Values from experiment

Researchers measured Co0.3Ni0.7 and found that its Curie temperature is 953 K.

Researchers measured Gd5Si2.094Ge1.906 and found that its Curie temperature is 303 K.

Researchers measured La0.7Cd0.3MnO3 and found that its Curie temperature is 228 K.

Researchers measured Co1.5FeTi0.5O4 and found that its Curie temperature is 450 K.

Researchers measured Pd0.9Fe0.1 (approximate, disordered solid solution) and found that its Curie temperature is 260 K.

When Sn0.95Mn0.05O2 (P42/mnm, ceramic, rutile) is measured, the Curie temperature is 340 K.

Researchers measured Fe0.5Ni0.5 (γ (disordered fcc)) and found that its Curie temperature is 790 K.

When Pd0.99Mn0.01 is measured, the Curie temperature is 3.414 K.

Researchers measured SrMnSb2 (slightly Sr- and Mn-deficient; becomes canted antiferromagnetic below 304 K) and found that its Curie temperature is 565 K.

Researchers measured Nd3Fe24.5Cr4.5H5.0 (C2/m, powder) and found that its Curie temperature is 488 K.

Researchers measured La0.7Sr0.3MnO3 and found that its Curie temperature is 356 K.

When Eu6C60 (bcc) is measured, the Curie temperature is 12 K.